| composition | hyperfine field [T], measured |
|---|---|
| Y2Fe14B (mean over Fe sites, for Fe, 4.2 K) | 34 |
| CoFe2O4 (Fd-3m, spinel, A site, quenched sample, for Fe, 298 K) | 50 |
| Gd2Fe14C (8j1 site, for Fe, 4.2 K) | 32 |
| Gd2Fe14B (8j1 site, for Fe, 298 K) | 31 |
| Ni (at dilute Ta impurity in Ni host, approximate, for Ta) | 9 |
| Fe2Zr (for Fe, 298 K) | 19 |
| SrFe10SnZnO19 (powder, hexagonal ferrite, 2a octahedral site, for Fe, 293 K) | 44 |
| EuTe (ferromagnetically aligned state, for Eu) | 31 |